Laboratory data

According to lab measurements, Sm3Fe5O12 (Ia-3d, garnet, along [111], 196 K) has a saturation magnetostriction of -28.1 10⁻⁶. According to lab measurements, Fe0.988Sn0.012 (along [100], 293 K) has a saturation magnetostriction of 13 10⁻⁶. In the laboratory, Co0.799Ni0.201 (polycrystal, 20 wt% Ni) shows a saturation magnetostriction of -25 10⁻⁶. According to lab measurements, Fe58Co7Ni7Zr8B20 (amorphous) has a saturation magnetostriction of 16 10⁻⁶.